Measured properties

As measured, Al (for Cd, 714 to 904 K) is found to have a diffusion prefactor D0 of 1 cm²/s.

As measured, Fe (polycrystal, for Ni, 1258 to 1578 K) is found to have a diffusion prefactor D0 of 1.1 cm²/s.

Zn (hcp, for Zn) was studied experimentally, and its diffusion prefactor D0 equals 0.13 cm²/s.

Si (float-zone Si, K implanted at 50 keV at room temperature, for K, 773 to 1073 K) was studied experimentally, and its diffusion prefactor D0 equals 1.1e-08 cm²/s.

Ni (fcc, for H, 120 to 155 K) was studied experimentally, and its diffusion prefactor D0 equals 0.00011 cm²/s.

Fe (for Co, 1081 to 1157 K) was studied experimentally, and its diffusion prefactor D0 equals 6.4 cm²/s.

As measured, GaAs (film, donor Si, delta-doped layer on (001), SiN-capped anneal, for Si, along [001], 1023 to 1223 K) is found to have a diffusion prefactor D0 of 0.0035 cm²/s.

WSi2 (bulk of silicide layer, liquid Cu between W and Si, for Si, 1423 to 1573 K) was studied experimentally, and its diffusion prefactor D0 equals 4.6e-05 cm²/s.

As measured, Cr0.15Fe0.85 (interdiffusion, for Cr-Fe, 984 to 1124 K) is found to have a diffusion prefactor D0 of 256 cm²/s.

Ti (Im-3m, β, dilute, for V, 1173 to 1813 K) was studied experimentally, and its diffusion prefactor D0 equals 0.00031 cm²/s.

Au0.97Ag0.03 (interdiffusion, for Ag) was studied experimentally, and its diffusion prefactor D0 equals 0.047 cm²/s.

Mo (for C, 1473 to 1873 K) was studied experimentally, and its diffusion prefactor D0 equals 0.02 cm²/s.

As measured, Be (for Ag, in the basal plane, 929 to 1170 K) is found to have a diffusion prefactor D0 of 2 cm²/s.

As measured, Pd (for Pd, 1333 to 1773 K) is found to have a diffusion prefactor D0 of 0.2 cm²/s.

Mo (for S, 2493 to 2743 K) was studied experimentally, and its diffusion prefactor D0 equals 32 cm²/s.

Hf (α, for C, 1393 to 2033 K) was studied experimentally, and its diffusion prefactor D0 equals 74 cm²/s.